Some typical values of the band gap are 7.7 eV for Al₄SiO₈ and 0 eV for CeRuSi.